Laboratory data

In the laboratory, TbMnO3 (ordering of Tb sublattice only, not Mn ordering, for Tb) shows a Néel temperature of 6.5 K.
According to lab measurements, CoF2 has a Néel temperature of 37 K.
In the laboratory, MnF2 shows a Néel temperature of 67.7 K.
According to lab measurements, Cr0.997Os0.003 has a Néel temperature of 359 K.
In the laboratory, HoAl3 shows a Néel temperature of 9 K.
In the laboratory, BaNi2(VO4)2 (R-3, approximate) shows a Néel temperature of 50 K.
In the laboratory, La2CuO4 (sample-dependent, lowered by slight hole doping; reentrant spin-glass behaviour at low temperature) shows a Néel temperature of 100 K.
According to lab measurements, Fe (Fm-3m, γ, fcc, coherent precipitates in Cu, size dependent) has a Néel temperature of 67 K.
According to lab measurements, CsMn0.965Co0.035Cl3(H2O)2 has a Néel temperature of 4.8 K.
According to lab measurements, CuCl2(H2O)2 has a Néel temperature of 4.335 K.
According to lab measurements, Mn1.96Fe0.04O3 (lower of two transitions) has a Néel temperature of 26 K.
According to lab measurements, Yb2O3 has a Néel temperature of 2.3 K.